{"formula": "Mn (α, 298 K)", "source": "lab-measured", "heat capacity [J/(mol K)]": 26}
{"formula": "CdCl2 (298.15 K)", "source": "lab-measured", "heat capacity [J/(mol K)]": 75}
{"formula": "Nb (mean over 0 to 100 C, 273 to 373 K)", "source": "lab-measured", "heat capacity [J/(mol K)]": 25}
{"formula": "Ta (mean over 0-100 C, 273 to 373 K)", "source": "lab-measured", "heat capacity [J/(mol K)]": 25}
{"formula": "SiO2 (amorphous, IR grade)", "source": "lab-measured", "heat capacity [J/(mol K)]": 45}
{"formula": "S (yellow, 298 K)", "source": "lab-measured", "heat capacity [J/(mol K)]": 24}
{"formula": "WC (ceramic, hexagonal, 293 K)", "source": "lab-measured", "heat capacity [J/(mol K)]": 36}
{"formula": "Mn", "source": "lab-measured", "heat capacity [J/(mol K)]": 24}
{"formula": "Er (column labelled Cv in source, 298 K)", "source": "lab-measured", "heat capacity [J/(mol K)]": 28}
{"formula": "Ni2Si (298.15 K)", "source": "lab-measured", "heat capacity [J/(mol K)]": 73}
{"formula": "Cu (300 K)", "source": "lab-measured", "heat capacity [J/(mol K)]": 24}
{"formula": "C (graphite, mean over range, 273 to 373 K)", "source": "lab-measured", "heat capacity [J/(mol K)]": 8.5}